Q: What effective paramagnetic moment has been measured for CoRh2S4 (Fd-3m, spinel, Curie-Weiss range 450-800 K, for Co)?
A: 4.3 μB.